Laboratory data

Al2O3 (ceramic, 99.5% Al2O3 ceramic, at 1 MHz, 293 K) | experimental | static permittivity 9.8
BaTiO3 (ceramic, grain size 0.86 um, 298 K) | experimental | static permittivity 4500
Cr2O3 (R-3c, corundum, at about 2 MHz) | experimental | static permittivity 12
CaF2 (temperature doubtful, printed as about 20 K) | experimental | static permittivity 6.81
SiO2 (α-quartz, along c) | experimental | static permittivity 4.64
AlP | experimental | static permittivity 9.83
Al2O3 (ceramic, 99.5% alumina, typical at microwave frequencies) | experimental | static permittivity 10
TiO2 (P42/mnm, rutile, average over directions) | experimental | static permittivity 114
SiO2 (amorphous, film, 80 Å thermally grown oxide before nitridation) | experimental | static permittivity 3.9
BaTiO3 (P4mm, tetragonal, constant stress, [111]-poled engineered domains, 6.5 um domain size, along [111]) | experimental | static permittivity 2441
SiO2 (amorphous, 100 Hz to 10 GHz, 298 K) | experimental | static permittivity 3.78
CaLa4Ti4O15 (ceramic, microwave frequency, 94.8% dense) | experimental | static permittivity 41.1
CaZn0.01Ti0.99O3 (Pnma, ceramic, orthorhombic perovskite, microwave, sintered at 1250 C, oxygen-deficient) | experimental | static permittivity 158
Ba4.2Nd9.2Ti18O54 (ceramic, near 3 GHz) | experimental | static permittivity 87
Bi4Ge3O12 | experimental | static permittivity 16.3
TbFeO3 (real part, at submillimetre wavelengths (100-1000 GHz), near F-mode AFMR, along c, 300 K) | experimental | static permittivity 26
Ba2Ti9O20 (ceramic, at about 4 GHz) | experimental | static permittivity 39.5
AlN (in the basal plane) | experimental | static permittivity 7.76
Ca0.7La0.3Mg0.15Ti0.85O3 (ceramic, at 5.8 GHz) | experimental | static permittivity 51.2
Ba11TiNb8O33 (ceramic, at microwave frequency) | experimental | static permittivity 42.3
GaPO4 (alpha-quartz type, unclamped, at 1 kHz, in the basal plane, 298 K) | experimental | static permittivity 6.1
NaNbO3 (at 1 kHz, 298 K) | experimental | static permittivity 260
PbNb2O6 (ceramic, commercial piezoelectric ceramic, approximate) | experimental | static permittivity 225
K0.9Ba0.1Ga1.1Ge2.9O8 (ceramic, at 12 GHz) | experimental | static permittivity 5.9
NdGaO3 (at 18.5 GHz, 297 K) | experimental | static permittivity 21.9
Si3N4 (ceramic, at 1 MHz, gas-pressure sintered, 298 K) | experimental | static permittivity 9
GaP (labelled high frequency) | experimental | static permittivity 11.1
Al2O3 (ceramic, at 8.5 GHz, hot-pressed, density 3.84 g/cm3) | experimental | static permittivity 10
CdS (surface-wave substrate) | experimental | static permittivity 9.5
SbSI (mechanically free (constant stress), along c) | experimental | static permittivity 2200
LiNbO3 (trigonal (3m), clamped, along c) | experimental | static permittivity 29
Al2O3 (film, CVD film) | experimental | static permittivity 10